Reported measurements

Measurements on CdS (1e+17 carriers per cm³, hexagonal, n-type, light propagating along c, in the basal plane) yield an electron mass of 0.19 m_e.
By experiment, one obtains for GaAs (density-of-states, per valley, 300 K) an electron mass of 0.066 m_e.
By experiment, one obtains for HgI2 (polaron mass, at 5 K or lower, along c, 5 K) an electron mass of 0.39 m_e.
Measurements on CuCl yield an electron mass of 0.5 m_e.
By experiment, one obtains for InAs (F-43m, zincblende, 298 K) an electron mass of 0.022 m_e.
Measurements on TlCl (Pm-3m, CsCl structure, polaron mass, R point) yield an electron mass of 0.56 m_e.
Measurements on Cd3As2 (amorphous, film, 1.8e+18 carriers per cm³, cyclotron mass, low temperature) yield an electron mass of 0.05 m_e.
Measurements on ZnS (F-43m, zincblende, 298 K) yield an electron mass of 0.3 m_e.